{"formula": "V2Ga5 (Mn2Hg5 type, incongruent (peritectic), assessed value)", "source": "experimental", "melting point [°C]": 1050}
{"formula": "BaSi2O5", "source": "experimental", "melting point [°C]": 1426}
{"formula": "BaTiO3 (hexagonal)", "source": "experimental", "melting point [°C]": 1618}
{"formula": "Na5Zr2F13 (α, incongruent)", "source": "experimental", "melting point [°C]": 640}